## TlBr (table mostly at 300 K)
Measured results
static permittivity: 30

## Mg2Al4Si5O18 (ceramic, cordierite)
Measured results
static permittivity: 5

## Ba3ZnTa2O9 (ceramic, microwave, sintered 1350 C 2 h, density 7.75 g/cm3)
Measured results
static permittivity: 30

## MgTiO3 (ceramic, microwave frequency)
Measured results
static permittivity: 17

## Ba2Ti9O20 (ceramic, microwave frequencies)
Measured results
static permittivity: 40

## SrLaGaO4 (ceramic, at microwave frequency)
Measured results
static permittivity: 20

## YFeO3 (orthoferrite, at 527 GHz, along b, 300 K)
Measured results
static permittivity: 22

## TlCl (at 5 K or lower, 5 K)
Measured results
static permittivity: 38

## Ge (pure, at 9 GHz, 4.2 K)
Measured results
static permittivity: 16

## Bi0.992Gd0.008NbO4 (ceramic, at 4.3 GHz)
Measured results
static permittivity: 44

## SrLaAlO4 (Ruddlesden-Popper n=1, along a)
Measured results
static permittivity: 17

## BaTiO3 (P4mm, tetragonal, constant stress, [111]-poled engineered domains, 50 um domain size, along [111])
Measured results
static permittivity: 2120

## AlN (ceramic, at 1 MHz)
Measured results
static permittivity: 8.8

## Co(NH4)2(SO4)2(H2O)6 (monoclinic, static (infinite wavelength), along b)
Measured results
static permittivity: 5.6

## PtSb2 (Pa-3, pyrite, at 25.7 GHz, Te doped about 1e17 cm-3, lattice contribution, 6 to 40 K)
Measured results
static permittivity: 31

## Ni0.35Zn0.65Fe1.748Al0.252O4 (Fd-3m, ceramic, spinel, at 1 GHz, 4.5% porosity)
Measured results
static permittivity: 11